Reported measurements

As measured, Ag (film, at 800 nm, chemically deposited, fresh thick layer) is found to have a reflectance of 96 %. Fe2O3 (at 589.3 nm, strongly anisotropic, higher of two values) was studied experimentally, and its reflectance equals 28 %. As measured, Zn (P63/mmc, at 800 nm, hcp) is found to have a reflectance of 70 %. Ag (film, at 1060 nm, typical mirror coating on glass) was studied experimentally, and its reflectance equals 99 %. Bi7Te3 (R-3m, at 700 nm, hedleyite, R2 of anisotropic polished section, natural mineral) was studied experimentally, and its reflectance equals 70 %. As measured, NiTeSe (at 546 nm, kitkaite, in the basal plane) is found to have a reflectance of 58 %. As measured, SiC ((0001) face, at 400 nm, 298 K) is found to have a reflectance of 22 %. As measured, V7S8 (P3221, at 400 nm, eliopoulosite, ordinary ray, natural mineral with minor Ni, Fe, Co, Mo, in the basal plane) is found to have a reflectance of 32 %. Be3Al2Si6O18 (at 22000 nm, beryl, natural crystal, Nerchinsk, along c) was studied experimentally, and its reflectance equals 59 %. As measured, PbS (at 1900 nm) is found to have a reflectance of 39 %. Fe2O3 (at 589 nm, hematite, minimum of anisotropic reflectance) was studied experimentally, and its reflectance equals 24 %. As measured, Pb13CuSb7S24 (Pmn21, at 580 nm, R1 of bireflectance pair, polished section) is found to have a reflectance of 40 %. As measured, Cu2S (at 400 nm, chalcocite, mean over polished natural grains, unpolarised) is found to have a reflectance of 33 %. As measured, Na8(AlSiO4)6Cl2 (at 18000 nm, sodalite) is found to have a reflectance of 3 %. Pb4Bi6S13 (at 400 nm, cannizzarite, R2, higher of two polarisations, natural mineral) was studied experimentally, and its reflectance equals 51 %. Pt (film, at 9000 nm, electrolytically deposited) was studied experimentally, and its reflectance equals 95 %.